Experimental results

By experiment, one obtains for Fe3O4 (magnetite, monoclinic low-temperature phase, 84 K) a monoclinic angle β of 89.76 °.